When Ag2HgGeSe4 (cubic, prepared at 700 C; phase not observed at 25 C in later work) is measured, the unit cell is a = 10.8 Å. Researchers measured Pd3Sn2 (P63/mmc, partially filled NiAs type (B8), alloy with 40 at.% Sn) and found that its unit cell is a = 4.39 Å. When Au25Ge4Sn11Te60 (powder, cubic, 300 K) is measured, the unit cell is a = 2.99 Å. Researchers measured EuScO3 (powder, GdFeO3 type, Pbnm setting) and found that its unit cell is a = 5.5 Å, b = 5.75 Å, c = 7.95 Å. When Mg3Ca(CO3)4 (R32, huntite, 299 K) is measured, the unit cell is a = 9.51 Å, c = 7.82 Å. When Ta3O7F (orthorhombic) is measured, the unit cell is c = 3.91 Å. When Pr3AlN (cubic, nitrogen-deficient) is measured, the unit cell is a = 4.98 Å. Researchers measured Nb2PdSe6 and found that its unit cell is a = 10.37 Å, b = 3.36 Å, c = 12.13 Å. Researchers measured Na2SnO3 and found that its unit cell is a = 9.5 Å, c = 16.6 Å. Researchers measured LiAlO2 (P41212, γ, tetragonal) and found that its unit cell is a = 5.17 Å, c = 6.27 Å. When RbCdF3 (Pm-3m, cubic perovskite) is measured, the unit cell is a = 4.4 Å. When Yb2S3 (Al2O3 type) is measured, the unit cell is a = 6.77 Å, c = 18.28 Å. Researchers measured SrGeO3 (triclinic) and found that its unit cell is b = 9.94 Å. When Ti0.975Zr0.025O2 (P42/mnm, ceramic, rutile, 298 K) is measured, the unit cell is a = 4.59 Å, c = 2.96 Å. When Bi12SiO20 (sillenite) is measured, the unit cell is a = 10.1 Å. Researchers measured ZrMn2 (P63/mmc) and found that its unit cell is c = 8.28 Å. Researchers measured Pd17Se15 (cubic, Rh17S15 type, sample described as Pd9Se8) and found that its unit cell is a = 10.62 Å. When Cs4P4O8S4 (triclinic cell) is measured, the unit cell is a = 7.78 Å, b = 7.89 Å, c = 8.61 Å. Researchers measured Rb1.06Cr2F6 (orthorhombic pyrochlore) and found that its unit cell is a = 7.04 Å, c = 10.18 Å. When Hg3S2Cl2 (γ (kenhsuite), orthorhombic, metastable phase) is measured, the unit cell is c = 9.09 Å. When TlFe2F6 (orthorhombic pyrochlore) is measured, the unit cell is a = 6.97 Å, b = 7.4 Å, c = 10.18 Å. Researchers measured Ca3Al2(OH)7.6(SiO4)1.1 (Ia-3d, katoite) and found that its unit cell is a = 12.27 Å. Researchers measured GdCo5 and found that its unit cell is a = 4.98 Å, c = 3.98 Å. Researchers measured BiNbO4 (powder, orthorhombic, 298 K) and found that its unit cell is a = 5.68 Å, b = 11.72 Å, c = 4.96 Å.